- GaAs (bulk (interior) branch of profile, for Au, 1013 to 1298 K): activation energy of diffusion (experimental) 1 eV
- PbO (yellow, for Pb, 873 to 943 K): activation energy of diffusion (experimental) 2.78 eV
- SiC (for Al): activation energy of diffusion (experimental) 6.1 eV
- Si (Fd-3m, diamond, intrinsic, for Si, 1383 to 1573 K): activation energy of diffusion (experimental) 5.13 eV
- SiO2 (amorphous, for Au): activation energy of diffusion (experimental) 2.14 eV
- GaAs (F-43m, zincblende, high arsenic pressure, for S): activation energy of diffusion (experimental) 2.6 eV
- Fe (Im-3m, α, for Fe): activation energy of diffusion (experimental) 2.87 eV
- NaCl (high impurity concentration limit, for Mn, 623 to 973 K): activation energy of diffusion (experimental) 0.95 eV
- Si (intrinsic diffusion conditions, for Ga): activation energy of diffusion (experimental) 3.51 eV
- Ag (self-diffusion, lattice, for Ag): activation energy of diffusion (experimental) 2 eV
- AlSb (for Cu, 423 to 773 K): activation energy of diffusion (experimental) 0.36 eV
- Fe (Im-3m, bcc, for C): activation energy of diffusion (experimental) 0.906 eV
- Si (for Te, 1273 to 1583 K): activation energy of diffusion (experimental) 3.3 eV
- Fe (γ, 0-0.7 at% Ti, for Ti, 1348 to 1498 K): activation energy of diffusion (experimental) 2.6014 eV
- Fe (bcc, activation enthalpy of Snoek relaxation, interstitial solute jumps, for N): activation energy of diffusion (experimental) 0.79 eV
- Fe (γ, for Cr): activation energy of diffusion (experimental) 2.82 eV
- Si (furnace annealing, from doped polysilicon layer, for As, along [111], 1123 to 1323 K): activation energy of diffusion (experimental) 3.37 eV
- InAs (for Cu, 615 to 1148 K): activation energy of diffusion (experimental) 0.52 eV
- PdH0.7 (for H): activation energy of diffusion (experimental) 0.228 eV
- H2O (ice, self-diffusion by migration of whole H2O molecules, mean value, for H, 243 to 268 K): activation energy of diffusion (experimental) 0.62 eV
- Si (for Ga, 1473 to 1523 K): activation energy of diffusion (experimental) 3.48 eV
- LiGa (β, Li+ hopping, from 71Ga relaxation above 200 K, BPP model, for Li): activation energy of diffusion (experimental) 0.09 eV
- AgBr (for Ag, 413 to 523 K): activation energy of diffusion (experimental) 0.79 eV
- Si (intrinsic, for P): activation energy of diffusion (experimental) 3.7 eV
- LiAl11O17 (β-alumina, self-diffusion of the mobile ion, for Li): activation energy of diffusion (experimental) 0.378 eV
- Cd (for Cd, in the basal plane): activation energy of diffusion (experimental) 0.82826 eV
- Fe (ferrite, for Al): activation energy of diffusion (experimental) 2.5021 eV
- Ge (for As): activation energy of diffusion (experimental) 2.51 eV
- CdS (slow component, for Zn, 993 to 1273 K): activation energy of diffusion (experimental) 0.86 eV
- Si0.99Ge0.01 (film, relaxed MBE layer, for B, 1073 to 1198 K): activation energy of diffusion (experimental) 3.13 eV
- Si0.57Ge0.43 (unstrained, for Ge): activation energy of diffusion (experimental) 4 eV
- BeO (in argon, for Be, 1993 to 2233 K): activation energy of diffusion (experimental) 1.56 eV